Experimental results

UN (Fm-3m, NaCl type, approximate, for U) by measurement -> ordered moment 0.7 μB
Mn3ZnN (Pm-3m, cubic, Mn I site, for Mn, 4.2 K) by measurement -> ordered moment 0.617 μB
URu2Si2 (small-moment antiferromagnetic state, for U, along c) by measurement -> ordered moment 0.037 μB
Ce (average atomic moment, for Ce) by measurement -> ordered moment 0.62 μB
Fe3Si (Fm-3m, D0_3, A and C sites, approximate, for Fe) by measurement -> ordered moment 1.2 μB
Y3Co11B4 (Co 2c site, for Co, 2 K) by measurement -> ordered moment 1.7 μB
Ni3Mn (atomically ordered, for Ni) by measurement -> ordered moment 0.3 μB
NpCu2Si2 (I4/mmm, ThCr2Si2 type, for Np) by measurement -> ordered moment 2 μB
UOS (P4/nmm, PbFCl type, for U, along c, 4.2 K) by measurement -> ordered moment 1.9 μB
PrPt2 (Fd-3m, powder, MgCu2 type, low-temperature saturation value, for Pr) by measurement -> ordered moment 0.9 μB
Fe1.77Ge (hexagonal, Fe I site, for Fe) by measurement -> ordered moment 1.3 μB
Mn3Rh (triangular structure, for Mn) by measurement -> ordered moment 3.5 μB
MnSe2 (for Mn, along [001]) by measurement -> ordered moment 5 μB
HoRhSi (Pnma, TiNiSi type, for Ho) by measurement -> ordered moment 9.1 μB
CoCl2 (for Co) by measurement -> ordered moment 3.1 μB
ErCu2Ge2 (for Er) by measurement -> ordered moment 8 μB
USb (Fm-3m, NaCl type, for U) by measurement -> ordered moment 2.8 μB
FeRh (ordered, ferromagnetic phase, approximate, for Fe) by measurement -> ordered moment 3.1 μB
FeP (Pnma, Fe I site, for Fe, 4.2 K) by measurement -> ordered moment 0.46 μB
CrS (monoclinic, for Cr, along c, 80 K) by measurement -> ordered moment 3.5 μB
La2CuO4 (orthorhombic, well below Neel temperature, for Cu) by measurement -> ordered moment 0.6 μB
MnPt3 (atomically ordered, for Mn, 77 K) by measurement -> ordered moment 3.6 μB
NpNi2Si2 (I4/mmm, ThCr2Si2 type, for Np) by measurement -> ordered moment 1 μB
Fe0.25Ni0.75 (disordered, for Ni, 300 K) by measurement -> ordered moment 0.63 μB